Experimental results

compound, source, superconducting temperature [K]
Ti60Nb25Si15 (amorphous), measured, 4.8
"Ba4C60 (Immm, body-centered orthorhombic)", measured, 7
CuS (CuS type (hexagonal)), measured, 1.62
"Al2Sc (Fd-3m, C15 (Cu2Mg type))", measured, 1.02
"La80Ga20 (amorphous, metallic glass)", measured, 3.8
"Ti70Nb25Ta5 (polycrystal, cold drawn 99.93%, aged 1 h at 400 C)", measured, 8.34
"BSr2Ca2Cu3O9 (B-1223, highest reported, nominal oxygen content)", measured, 75
"YBa2Cu3O7 (twin-roller quenched, annealed in air)", measured, 93